Values from experiment

In the laboratory, Ni2Si (δ, C23) shows a unit cell of a = 4.99 Å, b = 7.03 Å, c = 3.72 Å. In the laboratory, Co2P (PbCl2 type, Pbnm setting) shows a unit cell of a = 6.608 Å, b = 5.644 Å, c = 3.512 Å. According to lab measurements, Zn3N2 (Ia-3, anti-bixbyite type) has a unit cell of a = 9.763 Å. In the laboratory, GaS0.5Se0.5 (P63/mmc, GaS type) shows a unit cell of a = 3.672 Å, c = 15.832 Å. In the laboratory, Na2SnSe3 (orthorhombic) shows a unit cell of c = 12.519 Å. In the laboratory, BaZn5 (BaZn5 type, oC24) shows a unit cell of a = 10.78 Å, b = 8.44 Å, c = 5.32 Å. According to lab measurements, LiNi0.75Co0.15Mn0.1O2 (R-3m, powder, α-NaFeO2 type) has a unit cell of a = 2.878 Å, c = 14.226 Å. In the laboratory, IrB (P-6m2, WC type) shows a unit cell of a = 2.815 Å, c = 2.823 Å. In the laboratory, SO2 (orthorhombic) shows a unit cell of a = 6.04 Å, b = 6.09 Å, c = 5.95 Å. According to lab measurements, Al2Si2O5(OH)4 (kaolinite) has a unit cell of a = 5.14 Å, b = 8.93 Å, c = 7.37 Å. In the laboratory, Y0.95Tb0.05Ta0.7Nb0.3O4 (powder, M monoclinic (fergusonite)) shows a unit cell of a = 7.676 Å, b = 10.94 Å, c = 5.324 Å. In the laboratory, LaFe12B6 (R-3m, SrNi12B6 type, 298 K) shows a unit cell of c = 7.604 Å. In the laboratory, Rh2Al9 (Co2Al9 type) shows a unit cell of a = 6.352 Å, b = 6.428 Å, c = 8.721 Å. In the laboratory, TlBF4 shows a unit cell of a = 9.489 Å, b = 5.822 Å, c = 7.415 Å. According to lab measurements, K (Im-3m, bcc) has a unit cell of a = 5.334 Å. According to lab measurements, Ta11Ge4Te22 (orthorhombic) has a unit cell of b = 14.044 Å. According to lab measurements, CuFe2O4 (tetragonal, slowly cooled) has a unit cell of a = 8.22 Å, c = 8.7 Å. In the laboratory, KOsO3N (I41/a, scheelite) shows a unit cell of a = 5.646 Å, c = 13.027 Å. According to lab measurements, Pd (powder, fcc, 298 K) has a unit cell of a = 3.891 Å. According to lab measurements, WBe22 (Fd-3m, ReBe22 type) has a unit cell of a = 11.631 Å. In the laboratory, KCN (P213, cubic) shows a unit cell of a = 6.51 Å. In the laboratory, PtBi2 (cubic) shows a unit cell of a = 6.696 Å. In the laboratory, Ag2Te (silver telluride I, cubic, Z = 2) shows a unit cell of a = 5.29 Å. In the laboratory, CeS (Fm-3m, NaCl type) shows a unit cell of a = 5.778 Å.